composition	bond length (measured) [Å]
SrO (Fm-3m, rock-salt, for Sr-O)	2.6
Au (fcc, for Au-Au, 293 K)	2.9
Ga (Cmcm, orthorhombic, Cmcm, metastable phase, for Ga-Ga, 257 K)	2.7
SbCl5 (equatorial bond, for Sb-Cl)	2.3
SiO2 (P42/mnm, stishovite, average in octahedron, for Si-O)	1.8
FeNbO4 (P2/c, polycrystal, monoclinic, for Nb-O, 298 K)	1.9
BaPb3 (R-3m, Mg3In type, for Pb-Pb)	3.1
Ba1.14Mo8O16 (triclinic, Mo(2)-O(7), distorted clusters, for Mo-O)	2
Li12Si7 (Pnma, for Li-Si)	2.6
La(Fe0.80Al0.20)13 (amorphous, for Fe-Fe)	2.5
Re (for Re-Re)	2.8
K2CrOH(CrO4)2 (P21/m, shortest Cr-O, tetrahedral Cr(VI) site, for Cr-O)	1.6
NiF2 (mean M-X distance, for Ni-F)	2
GaAs (for Ga-As)	2.4
SiO2 (low quartz (α-quartz), shorter of two Si-O distances, for Si-O)	1.6
LaB2C2 (P-42c, powder, tetragonal, for B-B)	1.7
W (Im-3m, bcc, for W-W)	2.7
RuAs2 (Pnnm, powder, marcasite, anion pair, for As-As)	2.5
CsCr3O8 (Pnma, Cr(VI)-O tetrahedral, average, for Cr-O)	1.7
NiSO4(H2O)6 (water H2O(2), second H, for O-H)	0.97
Fe3Ge (cubic, for Fe-Ge)	2.6
MgS (Fm-3m, rock-salt, for Mg-S)	2.6
Ti3Sb (Pm-3n, A15, for Ti-Ti)	2.6
AlMn2B2 (Cmmm, AlMn2B2 type, for B-B)	1.7